Reported measurements

## Os (enthalpy of atomisation, 298 K)
Measured results
cohesive energy: 790 kJ/mol

## Na (sublimation enthalpy, rounded)
Measured results
cohesive energy: 108 kJ/mol

## Ce (enthalpy of atomisation at 298 K, 298 K)
Measured results
cohesive energy: 405 kJ/mol

## Rb (atomization enthalpy of standard state, 298 K)
Measured results
cohesive energy: 82 kJ/mol

## Nb (Im-3m, bcc, standard enthalpy of atomisation)
Measured results
cohesive energy: 742.7 kJ/mol

## In (enthalpy of formation of monatomic gas)
Measured results
cohesive energy: 243.1 kJ/mol

## Ni (sublimation enthalpy to gas)
Measured results
cohesive energy: 423 kJ/mol

## Pd (enthalpy of atomisation at 298 K, 298 K)
Measured results
cohesive energy: 380.7 kJ/mol

## K (heat of atomization at 298 K, 298 K)
Measured results
cohesive energy: 90 kJ/mol

## Y (atomisation enthalpy at 298.15 K, 298 K)
Measured results
cohesive energy: 421.3 kJ/mol

## Pt (enthalpy of atomization at 298.15 K, 298.15 K)
Measured results
cohesive energy: 565.3 kJ/mol

## W (heat of sublimation)
Measured results
cohesive energy: 807 kJ/mol